Measured properties

Experiments find that Sb (along a, 100 K) has a linear thermal expansion coefficient of 6 10⁻⁶/K.
Experiment gives Lu (in the basal plane, 300 K) a linear thermal expansion coefficient of 5.8 10⁻⁶/K.
Experiments find that ZrO2 (Fm-3m, fluorite) has a linear thermal expansion coefficient of 10 10⁻⁶/K.
Experiments find that Nb (500 K) has a linear thermal expansion coefficient of 7.5 10⁻⁶/K.
Experiment gives Zn (in the basal plane, 293 K) a linear thermal expansion coefficient of 12.5 10⁻⁶/K.
Experiment gives Al (800 K) a linear thermal expansion coefficient of 31.1 10⁻⁶/K.
Experiments find that NaI (223 K) has a linear thermal expansion coefficient of 42.4 10⁻⁶/K.
Experiments find that Fe2TiO5 (along b) has a linear thermal expansion coefficient of 16.3 10⁻⁶/K.
Experiment gives PbSe (293 K) a linear thermal expansion coefficient of 20 10⁻⁶/K.
Experiment gives SiO2 (β2 tridymite, mean from 25 C, includes lower transitions, 298 to 773 K) a linear thermal expansion coefficient of 19.35 10⁻⁶/K.
Experiments find that LiSrGaF6 (P-31c, colquiriite, Cr3+-doped, along c) has a linear thermal expansion coefficient of 0 10⁻⁶/K.
Experiment gives SiC (ceramic, alpha, sintered, 298 to 873 K) a linear thermal expansion coefficient of 4.27 10⁻⁶/K.
Experiment gives CuGaS2 (I-42d) a linear thermal expansion coefficient of 7.7 10⁻⁶/K.
Experiment gives Mn3Ag0.8Ni0.2N (antiperovskite, negative expansion at magnetic transition, 260 to 320 K) a linear thermal expansion coefficient of -14 10⁻⁶/K.
Experiment gives BN (polycrystal, CVD, perpendicular to layers, to about 900 C, along c) a linear thermal expansion coefficient of 24 10⁻⁶/K.
Experiment gives C (Fd-3m, diamond, synthetic type Ib) a linear thermal expansion coefficient of 1.1 10⁻⁶/K.
Experiment gives Se (hexagonal, in the basal plane, 288 to 333 K) a linear thermal expansion coefficient of 74.09 10⁻⁶/K.
Experiment gives Al2O3 (film, detonation-sprayed coating, 1-2% porosity, 343 to 2073 K) a linear thermal expansion coefficient of 7 10⁻⁶/K.
Experiment gives Bi (along c, 20 K) a linear thermal expansion coefficient of 2.1 10⁻⁶/K.
Experiment gives Cr (500 K) a linear thermal expansion coefficient of 8.8 10⁻⁶/K.
Experiments find that ScB2 (along c, 303 to 1373 K) has a linear thermal expansion coefficient of 4.9 10⁻⁶/K.
Experiments find that Mg2BeAl2Si6O18 (cordierite, mean over directions, crystallized from glass, 295 to 1073 K) has a linear thermal expansion coefficient of 1.92 10⁻⁶/K.
Experiment gives Ti3AlC2 (average over a and c axes) a linear thermal expansion coefficient of 9.2 10⁻⁶/K.
Experiment gives Mn (293 K) a linear thermal expansion coefficient of 26.1 10⁻⁶/K.